Laboratory data

W (at 652.5 nm) | experimental | reflectance 51.8 %
Cr (at 260 nm) | experimental | reflectance 45.7 %
Ge (amorphous, at 10600 nm, mainly polished surfaces, 298 K) | experimental | reflectance 34 %
Nb (at 486.2 nm) | experimental | reflectance 51.2 %
Pb4FeSb6S14 (P21/c, at 580 nm, jamesonite, R1, minimum for polarised light) | experimental | reflectance 33.1 %
Cu3As (at 550 nm, domeykite, approximate values) | experimental | reflectance 48.5 %
Bi2Se3 (R-3m, at 580 nm, paraguanajuatite, R2, higher of two polarisations, natural mineral) | experimental | reflectance 54.2 %
Cu5As2 (at 700 nm, koutekite, R2 of anisotropic polished section) | experimental | reflectance 40.7 %